Measured properties

Researchers measured S (monoclinic, relative to rhombic S, 298.15 K) and found that its formation enthalpy is 0.33 kJ/mol. Researchers measured Y2(SO4)3(H2O)8 (C2/c, monoclinic, 298 K) and found that its formation enthalpy is -6329 kJ/mol. Researchers measured Fe3O4 (Fd-3m, magnetite, 298.15 K) and found that its formation enthalpy is -1118.4 kJ/mol. Researchers measured Au2O3 and found that its formation enthalpy is -13 kJ/mol. When Li2SO4 (298.15 K) is measured, the formation enthalpy is -1436.4 kJ/mol. When BeAl2O4 (orthorhombic) is measured, the formation enthalpy is -2299 kJ/mol. Researchers measured Al2Si2O5(OH)4 (kaolinite, 298 K) and found that its formation enthalpy is -4096 kJ/mol. When InAs (298 K) is measured, the formation enthalpy is -58.601 kJ/mol.